Laboratory data

Measurements on W (film, vacuum-deposited on glass, relative to aged W polycrystal at 4.54-4.55 eV) yield a work function of 4.55 eV.
Measurements on Ni (Richardson plot, bulk metal) yield a work function of 5.03 eV.
Measurements on LaB6 (cubic hexaboride, Richardson work function, hot cathode surface) yield a work function of 2.66 eV.
By experiment, one obtains for MoS2 (monolayer, undoped) a work function of 5.1 eV.
Measurements on K (film, bcc, layer deposited on W(100)) yield a work function of 2.4 eV.
Measurements on Re ((10-10) face, textured ribbon) yield a work function of 5.1 eV.
By experiment, one obtains for CeB6 (apparent (Richardson) work function) a work function of 2.93 eV.
By experiment, one obtains for CaO a work function of 1.93 eV.